Measured properties

formula	Schottky barrier for holes (experimental) [eV]
SiC (P63mc, 4H, p-type, with Au, 300 K)	1.57
InP ((110) face, in situ cleaved, p-type, with Au)	0.8
GaAs (with Al)	0.62
Si (p-type, (100) and (111) substrates, with CoSi2)	0.405
WSe2 (extracted with tunnelling model assuming 1.3 eV gap, with Pd)	0.48
Si ((100) face, p-type Si, silicide is YbSi2-x, ideality factor 1.04, with YbSi2, 298 K)	0.82
GaAs (with ErP0.6As0.4)	0.48
ZnSe (interface Fermi level above valence band maximum, with Al)	1.94
GaAs ((110) face, p-type, atomically clean surface, with Al, 300 K)	0.5
GaAs ((110) face, p-type, atomically clean surface, with Cu, 77 K)	0.52
SiC (P63mc, 4H, p-type, before anneal, with Ti0.58W0.42)	2.11
Si ((111) face, p-type, cleaved surface, with Al)	0.47
CdTe (film, back contact of CdS/CdTe solar cell, CdCl2 annealed, with Mo)	0.51
SiC (P63mc, (0001) face, 4H, annealed at 500 C, with Ti0.58W0.42)	1.91
SiC (P63mc, 4H, p-type, before anneal, with Au)	1.49
GaAs (interface Fermi level above valence-band maximum, with Au)	0.52
Si (interface Fermi level relative to valence-band maximum, with Al)	0.4
PbTe (p-type, with Zn)	0.272
Si (p-type, with NiSi)	0.45
Si ((001) face, p-type, not corrected for image-force lowering, with Pt)	0.22
Si (with W, 300 K)	0.45
ZnSe (interface Fermi level above valence-band maximum, with Al)	1.94
SiC (P63mc, 4H, p-type, after 500 C anneal, with Ti0.58W0.42)	1.91
Si (p-type Si, not corrected for image force, with Tb)	0.63
GaN (chemically cleaned, air-exposed surface, with Ti)	2.3
AlSb (vacuum-cleaved surface, with Au, 298 K)	0.55
MoS2 (3 nm thick flake, with Pd)	0.95
Si (p-type, with PtSi)	0.24
GaAs ((110) face, p-type, atomically clean surface, with Au, 77 K)	0.46
Si (epitaxial CoSi2 film, with CoSi2, 100 K)	0.447
SiC ((0001) face, 6H, p-type, not corrected for image-force lowering, with Ni)	1.85
AlSb (p-type, with Au, 300 K)	0.54